Experimental results

- CaMgSiO4 (at 589 nm, monticellite, single value listed for anisotropic crystal): refractive index (measured) 1.65
- K2Mg(SO4)2(H2O)4 (at 589 nm, leonite, middle principal value): refractive index (measured) 1.483
- Pb5(PO4)3Cl (at 589 nm, pyromorphite, natural mineral, in the basal plane): refractive index (measured) 2.058
- MgO (at 589 nm, periclase, 293 K): refractive index (measured) 1.7373
- (ZrO2)0.84(CaO)0.16 (at 633 nm, cubic): refractive index (measured) 2.165
- SiO2 (amorphous, fused silica): refractive index (measured) 1.46
- CaMg0.9Ti0.1Al0.2Si1.8O6 (at 589 nm, diopside, 11 wt% CaTiAl2O6 in diopside, least principal value): refractive index (measured) 1.684
- Co (at 230 nm): refractive index (measured) 1.1